Reported measurements

| formula | bond length [Å], measured |
|---|---|
| InAs (crystalline, for In-As) | 2.6 |
| YbC2 (I4/mmm, CaC2 type, for Yb-C, 297 K) | 2.4 |
| RbMnCl3(H2O)2 (β, O(II) site, for Mn-O) | 2.2 |
| CsFeS2 (Immm, shorter of two distances, for Fe-Fe) | 2.6 |
| Tl2Ba2Ca2Cu3O10 (I4/mmm, powder, short bonds, disordered oxygen in TlO layer, for Tl-O) | 2 |
| RbNiCrF6 (pyrochlore-related, for Ni-F) | 1.9 |
| V (Im-3m, bcc, for V-V, 298 K) | 2.6 |
| Se (trigonal (grey), for Se-Se) | 2.4 |